Measured properties

Experiments find that LiHoS2 (R-3m, α-NaFeO2 type) has a unit cell of a = 3.898 Å, c = 18.68 Å.
Experiment gives Hg3Se2Br2 (orthorhombic) a unit cell of a = 9.42 Å.